- SiC (film): density (experimental) 3.216 g/cm³
- As2O3 (claudetite (monoclinic)): density (experimental) 4.15 g/cm³
- Sb: density (experimental) 6.688 g/cm³
- Ce (γ): density (experimental) 6.767 g/cm³
- SrO2(H2O)8 (tetragonal): density (experimental) 1.95 g/cm³
- Fe2(SO4)3(H2O)9 (R-3, paracoquimbite): density (experimental) 2.11 g/cm³
- NiP2: density (experimental) 4.62 g/cm³
- CaHo2S4 (orthorhombic): density (experimental) 5.1 g/cm³
- FeAsS (arsenopyrite, printed as specific gravity): density (experimental) 6.1 g/cm³
- Ni0.96Co0.04: density (experimental) 8.9 g/cm³
- CuGaSe2 (I-42d, chalcopyrite, X-ray density): density (experimental) 5.57 g/cm³
- Mn2TiO4: density (experimental) 4.54 g/cm³
- Pt (specific gravity 60/60 F, 289 K): density (experimental) 21.45 g/cm³
- IBr: density (experimental) 4.4 g/cm³
- La2.1Pb2Bi5.9S14 (calculated from lattice parameters): density (experimental) 6.553 g/cm³
- Au2Bi (Fd-3m, maldonite (Cu2Mg type), 298 K): density (experimental) 15.891 g/cm³
- BaAl1.2Fe10.8O19 (ceramic, M-type hexaferrite, X-ray theoretical density, sintered with 3 wt% Bi2O3): density (experimental) 5.193 g/cm³
- MoB (β, orthorhombic): density (experimental) 8.5 g/cm³
- CrF3 (specific gravity, anhydrous): density (experimental) 3.78 g/cm³
- NH4VO3 (listed as specific gravity): density (experimental) 2.326 g/cm³
- Cu2ZnGeS4 (Pmn21, wurtz-stannite, 300 K): density (experimental) 4.346 g/cm³
- Zr (298 K): density (experimental) 6.44 g/cm³
- KAlSi3O8 (C2/m, orthoclase, X-ray density from cell): density (experimental) 2.57 g/cm³
- Fe0.93Al0.07 (nominal 3.5% Al by weight): density (experimental) 7.5 g/cm³
- Co(CN)2 (anhydrous, 298 K): density (experimental) 1.872 g/cm³
- MoSi2 (tetragonal): density (experimental) 6.3 g/cm³
- MnAl3: density (experimental) 3.896 g/cm³
- Cu2S (298 K): density (experimental) 5.8 g/cm³
- FePO4(H2O)2: density (experimental) 2.74 g/cm³
- CF: density (experimental) 2.7 g/cm³
- WC (specific gravity relative to water, 298 K): density (experimental) 15.6 g/cm³
- Ag0.38Pb3.23Sb0.38Te4 (tetragonal, calculated from X-ray cell): density (experimental) 7.91 g/cm³